Values from experiment

[lab-measured] MgSiO3 (perovskite, isotropic aggregate (VRH) from single-crystal moduli, 298 K): bulk modulus = 246.4 GPa
[lab-measured] CaGeO3 (wollastonite): bulk modulus = 82 GPa
[lab-measured] SiO2 (P42/mnm, stishovite, K' refined as 1.7): bulk modulus = 313 GPa
[lab-measured] Ge: bulk modulus = 77.91 GPa